The accepted value for the gap of mercury chromium selenide (HgCr2Se4) is 0.84 eV. For mercury indium sulfide (HgIn2S4), E_g = 2.0 eV. Consider mercuric oxide (HgO), which has a gap of 2.2 eV. What is the gap of CsHgSbSe3? It is around 1.65 eV.